- Zn (hexagonal, for Zn): vacancy formation energy (experimental) 0.53 eV
- W (bcc, monovacancy): vacancy formation energy (experimental) 3.9 eV
- Zn (P63/mmc, hcp): vacancy formation energy (experimental) 0.51 eV
- Sn (monovacancy, trapping model analysis): vacancy formation energy (experimental) 0.51 eV
- CrMnFeCoNi (fcc, mean over sites, from Arrhenius plot of positron trapping rate): vacancy formation energy (experimental) 1.72 eV
- Pt (monovacancy): vacancy formation energy (experimental) 1.51 eV
- Ti65.6Al34.4 (for Ti): vacancy formation energy (experimental) 1.55 eV
- CrMnFeCoNi (mean over all elements, from Arrhenius plot of trapping rate): vacancy formation energy (experimental) 1.72 eV
- Ni (Fm-3m, fcc): vacancy formation energy (experimental) 1.79 eV
- Cu: vacancy formation energy (experimental) 1.17 eV
- U (polycrystal, depleted uranium, fit spanning alpha, beta and gamma phases, 300 to 1270 K): vacancy formation energy (experimental) 1.6 eV
- Ag (rounded to one significant figure): vacancy formation energy (experimental) 1 eV
- Au (Fm-3m, fcc): vacancy formation energy (experimental) 0.89 eV
- Fe75Si25 (Fm-3m, DO3, effective formation enthalpy): vacancy formation energy (experimental) 0.8 eV
- Co: vacancy formation energy (experimental) 1.34 eV
- Ni74.1Al25.9 (effective formation enthalpy, vacancies mainly on Ni sublattice, for Ni): vacancy formation energy (experimental) 1.65 eV
- Na (Im-3m, bcc): vacancy formation energy (experimental) 0.39 eV
- Ni (polycrystal, monovacancy formation enthalpy, two-state trapping model fit, for Ni): vacancy formation energy (experimental) 1.54 eV
- Ag (single vacancy): vacancy formation energy (experimental) 1.06 eV
- Cu: vacancy formation energy (experimental) 1.272 eV
- Nb3Pt (Pm-3n, A15, approximate, difference of reordering activation energies, only two temperatures, 1023 to 1173 K): vacancy formation energy (experimental) 0.9 eV
- Au (Fm-3m, fcc): vacancy formation energy (experimental) 0.95 eV
- Au (best value from quenching and positron annihilation): vacancy formation energy (experimental) 0.95 eV
- Zn (P63/mmc, hcp): vacancy formation energy (experimental) 0.54 eV